Measured properties

formula	elastic constant C44 (measured) [GPa]
BN (cubic)	480
PbS (galena, 298 K)	23
Al70Pd24Mn6 (icosahedral quasicrystal, 298 K)	72.4
LiNbO3 (R3c, congruent composition)	59.5
SrTiO3	124
V (cubic, 300 K)	43.2
LiBr (Fm-3m, NaCl type, 300 K)	18.85
NaCl (295 K)	12.7
Pd	71.7
Cd (hexagonal, isothermal, 293 K)	18.5
Al2O3 (sapphire, synthetic sapphire, 293 K)	147.4
Mo (bcc)	110